Measured properties

compound, source, static permittivity
"LiGaO2 (orthorhombic, unclamped, along x)", lab-measured, 7.2
"Al2O3 (corundum, at 100 kHz, mineral sample before irradiation, 298 K)", lab-measured, 11
Ba3MgTa2O9 (hexagonal), lab-measured, 25
"PbTe (2e+17 carriers per cm³, n-type, lattice part, at 580-965 GHz, 4.2 K)", lab-measured, 1210
"(NH4)H2PO4 (tetragonal (-42m), low frequency, in the basal plane)", lab-measured, 57
"BaPr0.5Nb0.5O3 (ceramic, microwave frequency)", lab-measured, 45
"K0.67Ba0.33Ga1.33Ge2.67O8 (ceramic, at 12 GHz, sintered at 1020 C)", lab-measured, 6.9
CaF2 (fluorite), lab-measured, 6.9